Measured properties

| composition | diffusion prefactor D0 [cm²/s], experimental |
|---|---|
| Fe (Im-3m, bcc, paramagnetic alpha-ferrite value, magnetic-order term separated, for Fe, 766 to 1148 K) | 2.76 |
| Cu (for Zn) | 0.73 |
| RbCl (for Cl, 870 to 970 K) | 33.3 |
| Ni (fcc, for H) | 0.0048 |
| Ta (Im-3m, bcc, for N) | 0.0056 |
| Be (combined ion backscattering and 64Cu tracer data, for Cu, along c, 693 to 1273 K) | 0.381 |
| Ti0.976Fe0.024 (β, for Fe, 1273 to 1573 K) | 0.15 |
| Mo0.85W0.15 (for Mo, 1973 to 2573 K) | 265 |
| Ti0.73Mo0.27 (beta, for C) | 4.85 |
| Ge (electronically intrinsic, for P, 923 to 1193 K) | 9.1 |
| TiO2 (for O, 1223 to 1723 K) | 0.002 |
| Ta (α, for H, 253 to 573 K) | 0.00044 |
| Si (intrinsic diffusion, with Q = 3.87 eV, for B) | 24 |
| Fe (bcc, for C) | 0.011 |
| InAs (for Zn, 873 to 1173 K) | 0.0042 |
| Pb (125 C to melting point, for Ag) | 0.046 |
| Mo0.6Nb0.4 (chemical interdiffusion, for Mo, 1673 to 2648 K) | 2.1 |
| PbSe (tracer, at minimum total pressure composition, for Se, 623 to 1123 K) | 8.74e-07 |
| Ti (polycrystal, β, higher-energy term of two listed, for Co, 1173 to 1873 K) | 2 |
| Fe0.904Ni0.096 (for Fe, 1173 to 1473 K) | 0.0025 |
| CaO (intrinsic, heated under argon, for Ca, 1738 to 2033 K) | 0.0001125 |
| Co0.211Ni0.789 (polycrystal, contains 0.1-0.2 Mg, for Co, 1433 to 1683 K) | 0.33 |
| Nb (Im-3m, bcc, for O) | 0.021 |
| K (Im-3m, bcc, for K, 273 to 333 K) | 0.31 |